{"formula": "LaAlO3 (pseudocubic perovskite, pseudocubic cell)", "source": "measured", "unit cell": "a = 3.792 Å"}
{"formula": "Co4W3C (cubic)", "source": "measured", "unit cell": "a = 11.01 Å"}
{"formula": "Hf3P2 (anti-Sb2S3 type)", "source": "measured", "unit cell": "a = 10.138 Å, b = 3.578 Å, c = 9.881 Å"}
{"formula": "Ca19Cu(Al10Mg2)Si18O68(OH)10 (P4/n, cyprine, natural holotype, Mn3+ and Fe3+ partly replacing Al)", "source": "measured", "unit cell": "a = 15.569 Å, c = 11.804 Å"}
{"formula": "Co2TiGa (Heusler)", "source": "measured", "unit cell": "a = 5.85 Å"}
{"formula": "K2NiC60 (powder, fcc, nominal composition, from Ni2+ chloride)", "source": "measured", "unit cell": "a = 14.244 Å"}
{"formula": "CaC2 (tetragonal)", "source": "measured", "unit cell": "a = 3.878 Å, c = 6.383 Å"}
{"formula": "Ti2Be17 (R-3m, α, Nb2Be17 type)", "source": "measured", "unit cell": "a = 7.4 Å"}
{"formula": "PbGa3(OH)6(AsO4)(SO4) (R3m, gallobeudantite)", "source": "measured", "unit cell": "a = 7.225 Å, c = 17.03 Å"}
{"formula": "CW2 (fcc cubic)", "source": "measured", "unit cell": "a = 4.25 Å"}
{"formula": "Rb2SiAs2 (K2SiP2 type)", "source": "measured", "unit cell": "a = 7.266 Å, b = 13.771 Å, c = 6.389 Å"}
{"formula": "GaDy3S6 (orthorhombic)", "source": "measured", "unit cell": "a = 10.47 Å, b = 13.22 Å, c = 6.45 Å"}